Measured properties

LiGaO2 (orthorhombic 2mm) | experimental | piezoelectric coefficient d24 -4.7 pC/N
NH4B5O8(H2O)4 | experimental | piezoelectric coefficient d24 13 pC/N